Values from experiment

Zn1.2Ti0.16Zr0.04Fe1.6O4 (α) was studied experimentally, and its density equals 5.12 g/cm³.

MgO (ceramic, given as specific gravity) was studied experimentally, and its density equals 3.6 g/cm³.

As measured, As2O3 (claudetite) is found to have a density of 4.23 g/cm³.

As measured, Cs (printed as specific gravity) is found to have a density of 1.87 g/cm³.

WCl5 (298 K) was studied experimentally, and its density equals 3.875 g/cm³.

As measured, Y2O3 (bcc) is found to have a density of 5.03 g/cm³.

As measured, Zn (hcp, 313 K) is found to have a density of 7.138 g/cm³.

As measured, AlCs(SO4)2(H2O)12 (Pa-3, 298 K) is found to have a density of 1.97 g/cm³.

As measured, Cu3(IO3)6(H2O)2 (bellingerite) is found to have a density of 4.9 g/cm³.

As measured, Y is found to have a density of 4.51 g/cm³.

As measured, Sm2Si2O7 is found to have a density of 5.2 g/cm³.

As measured, Pb5(AsO4)3Cl (P63/m, mimetite, apatite type) is found to have a density of 7.24 g/cm³.

NiCl2(H2O)6 was studied experimentally, and its density equals 1.91 g/cm³.

LiB(CN)4 (cubic, calculated from X-ray cell) was studied experimentally, and its density equals 1.228 g/cm³.

As measured, AuAl2 (fcc, X-ray density from lattice constant) is found to have a density of 7.71 g/cm³.

RbInGeSe4 (orthorhombic, from X-ray cell) was studied experimentally, and its density equals 4.475 g/cm³.